Experimental results

## Co2NbSn (Fm-3m, Heusler, for Sn, 4.2 K)
Experimental results
hyperfine field: 15 kOe

## Mn0.2Zn0.8Fe2O4 (B site, fitted pattern 2, in 50 kOe applied field, for Fe, 4.2 K)
Experimental results
hyperfine field: 490 kOe